- UN (theoretical density, 298 K): density (experimental) 14.32 g/cm³
- Mn3O4 (I41/amd, hausmannite): density (experimental) 4.7 g/cm³
- ZrSiO4 (I41/amd, zircon, specific gravity, mean for natural gem zircon): density (experimental) 4.69 g/cm³
- MgSiO3 (enstatite (listed as monoclinic)): density (experimental) 3.19 g/cm³
- NH4Fe(SO4)2 (hexagonal, 295 K): density (experimental) 2.49 g/cm³
- Cu (electrical conductor grade): density (experimental) 8.91 g/cm³
- FeCl2(H2O)4 (293 K): density (experimental) 1.93 g/cm³
- Se (monoclinic β): density (experimental) 4.5 g/cm³